Measured properties

## BeO (ceramic, 99.5% BeO, 473 K)
Measured results
thermal conductivity: 165 W/(m K)

## Ni0.78Cr0.22 (approximate; composition converted from weight percent, 573 K)
Measured results
thermal conductivity: 17 W/(m K)